Measured properties

formula & method & elastic constant C12 [GPa] \\
\hline
BaF2 (Fm-3m, CaF2 type, 298 K) & experiment & 40 \\
Hg3In2Te6 (P-43m, 77 K) & experiment & 26.4 \\
Al2O3 (corundum, 293 K) & experiment & 164 \\
CdTe (cubic, 298 K) & experiment & 37.4 \\
AlSb (F-43m, zinc blende, 300 K) & experiment & 43.41 \\
Al2O3 (500 K) & experiment & 164.76 \\
Ni (Fm-3m, fcc, 298 K) & experiment & 147.3 \\
NbSe2 & experiment & 14 \\
U (α, orthorhombic) & experiment & 46 \\
KBr (cubic, 298 K) & experiment & 5.8 \\
O2 (γ, 54.3 K) & experiment & 2.01 \\
Te & experiment & 9.1 \\